- Ba2Zn2Fe28O46 (X-type hexaferrite): saturation moment per atom (experimental) 0.646 μB
- MnSi (helimagnet, field-induced ferromagnetic state, 1.4 K): saturation moment per atom (experimental) 0.2 μB
- Fe2O3 (γ): saturation moment per atom (experimental) 0.48 μB
- Ni3Pt (Pm-3m, Cu3Au type, ordered state, 0 K): saturation moment per atom (experimental) 0.415 μB
- CoFe2O4 (saturation moment at 0 K, 0 K): saturation moment per atom (experimental) 0.563 μB
- Fe (Im-3m, α, bcc): saturation moment per atom (experimental) 2.21 μB
- Fe0.65Co0.35 (cubic, low temperature): saturation moment per atom (experimental) 2.46 μB
- ZrZn2: saturation moment per atom (experimental) 0.0567 μB
- Fe (Im-3m, film, bcc, 1.95 nm film on V(110), 300 K): saturation moment per atom (experimental) 1.8 μB
- SrFe12O19 (M-type hexaferrite, 0 K): saturation moment per atom (experimental) 0.644 μB
- NiPt (disordered): saturation moment per atom (experimental) 0.25 μB
- Tb3Fe5O12 (garnet, 0 K): saturation moment per atom (experimental) 0.91 μB
- Y2Fe14B (at 14 T, 4.2 K): saturation moment per atom (experimental) 1.81 μB
- Mn3O4 (in a field of 10 kOe): saturation moment per atom (experimental) 0.267 μB
- Y3Fe27.2Cr1.8H3.8 (C2/m, powder, 4.2 K): saturation moment per atom (experimental) 1.2 μB
- HoCu4Ag (F-43m, polycrystal, AuBe5 type, extrapolated to infinite field, 4.2 K): saturation moment per atom (experimental) 1.39 μB
- PrFe2Ni2B (in 8 T, 4.2 K): saturation moment per atom (experimental) 0.793 μB
- Cr0.3Ni0.7Fe2O4 (Fd-3m, spinel, 10 K): saturation moment per atom (experimental) 0.313 μB
- Co2TiGa (Fm-3m, L2_1): saturation moment per atom (experimental) 0.188 μB
- NiFe1.75Al0.25O4 (Fd-3m, spinel, slowly cooled, 0 K): saturation moment per atom (experimental) 0.186 μB
- CrO2 (P42/mnm, rutile, 0 K): saturation moment per atom (experimental) 0.67 μB
- Fe (Im-3m, α, bcc, 0 K): saturation moment per atom (experimental) 2.218 μB
- TmPt2Al3 (Cmmm, YPt2Al3 type, at 80 kOe, not fully saturated, 3 K): saturation moment per atom (experimental) 0.708 μB
- GdCo2 (amorphous, film, 4.2 K): saturation moment per atom (experimental) 1.4 μB
- BaFe18O27 (W-type hexaferrite): saturation moment per atom (experimental) 0.596 μB
- Ni2MnSn (10 K): saturation moment per atom (experimental) 1.01 μB
- NdFe10Mo2 (I4/mmm, ThMn12 type, 4.2 K): saturation moment per atom (experimental) 1.26 μB
- Mn2Sb: saturation moment per atom (experimental) 0.633 μB
- DyOs2 (P63/mmc, C14): saturation moment per atom (experimental) 2.24 μB
- ZnO (film, defect-induced magnetism, 480 nm thick film, maximum versus thickness; bulk is diamagnetic, 298 K): saturation moment per atom (experimental) 0.0045 μB
- Ni: saturation moment per atom (experimental) 0.616 μB
- CuNi0.5Mn1.5O4 (spinel, 4.2 K): saturation moment per atom (experimental) 0.45 μB